Values from experiment

| compound | melting point [°C], measured |
|---|---|
| MnTiO3 (incongruent) | 1390 |
| Al (ITS-90 scale) | 660 |
| NiCl2 (in sealed tube) | 1000 |
| TeO2 | 732 |
| InAs (F-43m, zincblende) | 940 |
| LiCl | 620 |
| Ca (γ (bcc)) | 850 |
| Sr8Al10Si36 (Pm-3n, type I clathrate, approximate) | 1000 |
| Na3AlF6 | 995 |
| Cs0.64K0.36Cl (solid solution at melting minimum) | 615 |
| BaBiBO4 (incongruent, liquidus at 760 C) | 680 |
| Mn(NO3)2(H2O)4 | 37 |